Values from experiment

By experiment, one obtains for Th (Fm-3m, α, fcc, 298 K) a standard entropy of 52.65 J/(mol K).
Measurements on Co (α (hcp), 298.15 K) yield a standard entropy of 30.067 J/(mol K).
Measurements on P (white (yellow) phosphorus, 298.15 K) yield a standard entropy of 41.1 J/(mol K).
By experiment, one obtains for CdCl2 (298 K) a standard entropy of 115 J/(mol K).
By experiment, one obtains for FeSe2 (298 K) a standard entropy of 86.82 J/(mol K).
By experiment, one obtains for Mg(OH)2 (298 K) a standard entropy of 63.24 J/(mol K).
By experiment, one obtains for U3Si2 (298 K) a standard entropy of 197.6 J/(mol K).
Measurements on CrI2 (Cmcm, 298.15 K) yield a standard entropy of 169 J/(mol K).
Measurements on U (298.15 K) yield a standard entropy of 50.21 J/(mol K).
By experiment, one obtains for MnO2 (tetragonal, 298 K) a standard entropy of 53 J/(mol K).
By experiment, one obtains for SnS (marked uncertain, 298 K) a standard entropy of 77 J/(mol K).
Measurements on CaC2 (I4/mmm, C11, 298 K) yield a standard entropy of 70 J/(mol K).